In the laboratory, NiCrFeO4 (ceramic, nanocrystalline) shows a Curie temperature of 635 K.
According to lab measurements, Zn0.15Fe2.85O4 (polycrystal, spinel) has a Curie temperature of 800 K.
In the laboratory, Fe86B14 (amorphous) shows a Curie temperature of 556 K.
According to lab measurements, La(Fe0.84Al0.16)13 has a Curie temperature of 196 K.
In the laboratory, MnAl shows a Curie temperature of 646 K.
In the laboratory, NiMnSb (F-43m, C1b) shows a Curie temperature of 730 K.
According to lab measurements, GdFe0.4Mn1.6 (Fd-3m, powder, C15 (MgCu2 type)) has a Curie temperature of 208 K.
According to lab measurements, Fe2O3 (powder, γ) has a Curie temperature of 870 K.
In the laboratory, GdCo2 (crystalline compound) shows a Curie temperature of 409 K.
According to lab measurements, La0.7Ca0.3Mn0.92Zn0.08O3 has a Curie temperature of 100 K.
According to lab measurements, Fe93Zr7 (amorphous, melt-spun ribbon, magnetic ordering temperature) has a Curie temperature of 163 K.
In the laboratory, La0.62Pb0.38MnO3 (approximate) shows a Curie temperature of 340 K.
In the laboratory, Gd5Si4 shows a Curie temperature of 335 K.
According to lab measurements, Sr2CrReO6 (I4/m, double perovskite, 76.7% B-site order) has a Curie temperature of 635 K.
According to lab measurements, UAsSe has a Curie temperature of 118 K.
According to lab measurements, La0.8Ba0.1Ca0.1Mn0.9Co0.1O3 has a Curie temperature of 214 K.